Reported measurements

Measurements on NaCl0.74Br0.26 (Fm-3m, rock salt, Hill average of measured single-crystal elastic constants, 300 K) yield a shear modulus of 13.48 GPa.
By experiment, one obtains for InAs (single-crystal shear modulus equal to (C11-C12)/2, not polycrystal average, 300 K) a shear modulus of 19 GPa.
By experiment, one obtains for TiS2 (polycrystal, G1, interlayer shear, from VT1 and density, textured polycrystal, in the basal plane) a shear modulus of 25 GPa.
By experiment, one obtains for Ru (average of experimental values, 298 K) a shear modulus of 186.26 GPa.
Measurements on Si (573 K) yield a shear modulus of 65.6 GPa.
Measurements on KCl (isotropic-solid value) yield a shear modulus of 10.5 GPa.
Measurements on MoSi2 (I4/mmm, tetragonal, about 95% dense, 5.991 g/cc) yield a shear modulus of 164.8 GPa.
Measurements on Cs (Im-3m, bcc, annealed, 298 K) yield a shear modulus of 0.67 GPa.
By experiment, one obtains for Al (isotropic elastic moduli) a shear modulus of 28.7 GPa.
By experiment, one obtains for KMgF3 a shear modulus of 48.8 GPa.
Measurements on Ag (along [100]) yield a shear modulus of 43.61 GPa.
By experiment, one obtains for Mo0.9966Si0.0034 (solid solution, 0.34 at.% Si) a shear modulus of 119.9 GPa.
Measurements on Al (along [100]) yield a shear modulus of 29 GPa.
Measurements on Ta (polycrystal, averaged literature data, extrapolated to 0 K with empirical linear temperature law, 0 K) yield a shear modulus of 69.04 GPa.
Measurements on Ca5(PO4)3F (fluorapatite, mineral) yield a shear modulus of 46.4 GPa.
Measurements on Ba yield a shear modulus of 4.84 GPa.
Measurements on Te0.068Se0.932 (amorphous) yield a shear modulus of 3.89 GPa.
By experiment, one obtains for Mg a shear modulus of 16.2 GPa.
By experiment, one obtains for CsI (polycrystal, cubic, polycrystal average from single-crystal data, 293 K) a shear modulus of 7.1 GPa.
By experiment, one obtains for MgBaF4 (orthorhombic, Hill average of single-crystal constants, 293 K) a shear modulus of 33.18 GPa.
Measurements on Fe (Im-3m, alpha, bcc) yield a shear modulus of 80.26 GPa.
By experiment, one obtains for ZnO (polycrystal, hexagonal, isotropic average from single-crystal data, 293 K) a shear modulus of 45 GPa.
Measurements on Rh (298 K) yield a shear modulus of 150 GPa.
Measurements on CdS (greenockite, isotropic average, constant electric field, 298 K) yield a shear modulus of 17.1 GPa.
By experiment, one obtains for Al (along [111]) a shear modulus of 24.53 GPa.
By experiment, one obtains for Cu (bulk) a shear modulus of 48 GPa.
Measurements on Rh yield a shear modulus of 154.2 GPa.
Measurements on Fe (polycrystal, Voigt-Reuss-Hill average of single-crystal data, 300 K) yield a shear modulus of 83.1 GPa.
By experiment, one obtains for Si (close to (C11-C12)/2, not a polycrystal average, 300 K) a shear modulus of 52 GPa.
Measurements on CaCO3 (calcite) yield a shear modulus of 32 GPa.
Measurements on Ba (Im-3m, W type (bcc)) yield a shear modulus of 4.84 GPa.
By experiment, one obtains for MgSiO3 (enstatite, Voigt-Reuss-Hill average, 298 K) a shear modulus of 75.7 GPa.